Laboratory data

Experiments find that CaWO4 (tetragonal, Hill average of measured adiabatic single-crystal elastic constants, 293 K) has a longitudinal speed of sound of 4.697 km/s.

Experiment gives NaF (along [111]) a longitudinal speed of sound of 5.52 km/s.

Experiments find that NaAlSi3O8 (albite) has a longitudinal speed of sound of 6.46 km/s.

Experiments find that Ho has a longitudinal speed of sound of 3 km/s.

Experiment gives Zn (polycrystal, textured drawn bar, along bar axis (grain a axes aligned)) a longitudinal speed of sound of 4.4 km/s.

Experiments find that EuSe (Fm-3m, cubic, along [100], 77 K) has a longitudinal speed of sound of 4.22 km/s.

Experiment gives AlN (ceramic, sample density 3.254 g/cm3) a longitudinal speed of sound of 10.73 km/s.

Experiment gives Fe3C (298 K) a longitudinal speed of sound of 6.1 km/s.